Reported measurements

CdGeP2 (direct, 298 K) | experimental | band gap 1.7 eV
ZnEuGeS4 (orthorhombic) | experimental | band gap 2.3 eV
Se (α, 300 K) | experimental | band gap 2.5 eV
ZnSiP2 (I-42d, chalcopyrite, pseudodirect) | experimental | band gap 2.1 eV
InAs (direct, extrapolated to 0 K, 0 K) | experimental | band gap 0.4 eV
B (R-3m, beta-rhombohedral, thermal gap from intrinsic conduction, p-type zone-melted crystal, resistivity versus temperature) | experimental | band gap 1.3 eV
SbI3 | experimental | band gap 2.2 eV
GaAs (GaAs layers of InGaAs/GaAs quantum well sample, photoreflectance, 300 K) | experimental | band gap 1.4 eV
Se (298 K) | experimental | band gap 1.8 eV
Sb2S3 | experimental | band gap 1.7 eV
AsSBr (temperature dependence of conductivity) | experimental | band gap 2.5 eV
Gd2Ge3Se9 | experimental | band gap 1.3 eV
BaS (Fm-3m, NaCl type, indirect, X conduction band to Γ valence band, 2 K) | experimental | band gap 3.8 eV
GaAs (direct, optical absorption line shape, 21 K) | experimental | band gap 1.5 eV
In2Te3 (F-43m, sphalerite, high-temperature, approximate, 298 K) | experimental | band gap 1.0 eV
BiOCl (approximate) | experimental | band gap 3.5 eV
CdS (bulk) | experimental | band gap 2.6 eV
CeO2 | experimental | band gap 3.4 eV
SmS | experimental | band gap 0.2 eV
Zn0.9Mg0.1O (film, RF-sputtered, 100 nm thick) | experimental | band gap 3.5 eV
InSb (extrapolated to zero magnetic field, interband magnetoreflection, 85 K) | experimental | band gap 0.2 eV
Te3Cl2 (direct, optical absorption, 300 K) | experimental | band gap 1.5 eV
PbO (298 K) | experimental | band gap 1.9 eV
InAs (direct, Varshni fit extrapolated to 0 K, photoluminescence, 0 K) | experimental | band gap 0.4 eV
WSe2 (2H, indirect) | experimental | band gap 1.3 eV
C (diamond, indirect, CVD diamond, EELS) | experimental | band gap 5.5 eV
Ag2Se | experimental | band gap 0.2 eV
YH3 (film, slightly hydrogen-deficient YH3-δ) | experimental | band gap 2.6 eV
PbS (bulk) | experimental | band gap 0.4 eV
La2Ti2O7 (powder, Ba-doped) | experimental | band gap 3.3 eV
Cs2AgBiCl6 (double perovskite, indirect) | experimental | band gap 2.8 eV
AlN (P63mc, wurtzite, 300 K) | experimental | band gap 6.2 eV